Values from experiment

BaTiO3 (average index) by measurement -> refractive index 2.4
InN (P63mc, at 589 nm, wurtzite) by measurement -> refractive index 2.56
Ca4Be3AlSi9O25(OH)3 (at 589 nm, bavenite, natural, Be-rich Al-poor end, least principal value) by measurement -> refractive index 1.5845
Sr0.25Ba0.75Nb2O6 (at 630 nm, in the basal plane, 298 K) by measurement -> refractive index 2.32
ZnF2 (at 589 nm, tetragonal, along c) by measurement -> refractive index 1.525
BeO (film, at 550 nm, evaporated film) by measurement -> refractive index 1.72
C (Fd-3m, diamond, optical, 293 K) by measurement -> refractive index 2.38
CaTiO3 (average index, visible light) by measurement -> refractive index 2.35